composition	resistivity (lab-measured) [μΩ cm]
Sn (I41/amd, β (white), in the basal plane, 273 K)	9.3
Ag5Cd8 (298 K)	13
Fe0.773Al0.227	160
Ir (100 K)	1.2
Ti3SiC2 (ceramic)	22
Mg (99.93% purity, 313 K)	5
Tb (polycrystal, 78.2 K)	27
Mg0.955Al0.045 (alloy, composition converted from wt%, 400 K)	15
MgB2 (polycrystal, wire made by Mg diffusion into B fibre, about 90% dense, 298 K)	9.6
Al (IEC standard value for electrical conductor grade, 293 K)	2.8
Cu (electrical conductor grade, 293 K)	1.7
Co (293 K)	5.7
NbN0.95 (300 K)	65
RuO2 (P42/mnm, film, rutile, CVD at 350 C)	50
Cs (conductivity, solid, 194.9 K)	13
Sn	12
Re (P63/mmc, hcp (A3), 293 K)	21
Fe (at 0 or 20 C, not specified which)	9.7
Rh (residual resistivity subtracted, 295 K)	4.8
Ti (electrical conductivity, 298 K)	42
Bi (293 K)	105
Sc (273 K)	43
Au (293 K)	2.4
Y (298 K)	57
Mo2B5 (293 K)	18
SrMoO3 (film, perovskite, conductivity)	18
Ho	81
Pd (373 K)	14
Fe3C (Pnma, cementite, 293 K)	140
NbN0.87 (298 K)	60
Tl (heading says room temperature, text says near 0 C)	17
Ti (P63/mmc, hcp (α), in the basal plane, 700 K)	109